composition, source, bond length [Å]
"TiC (Fm-3m, NaCl-type, metal-metal nearest-neighbour distance, not the shorter C-Ti bond, for Ti-Ti)", experimental, 3.062
"PbTiO3 (cubic perovskite, above the transition at 490 C, for Ti-O)", experimental, 1.983
"Fe2SiS4 (mean octahedral M-X distance, for Fe-S)", experimental, 2.549
"Pb4Fe3O8Cl (P4/mmm, hematophanite, Fe(1) square-pyramidal site, shortest, for Fe-O)", experimental, 1.93
"TaS3 (P21/m, monoclinic, Ta III-S(8), cap, for Ta-S)", experimental, 2.589
"CoIn2 (Fddd, CuMg2 type, for Co-In)", experimental, 2.68
"Ag2Cr2O7 (mean non-bridging Cr-O bond, for Cr-O)", experimental, 1.62
"Hg3O2Cl2 (P21/c, Hg2 site, shorter Hg-Cl distance, for Hg-Cl)", experimental, 2.66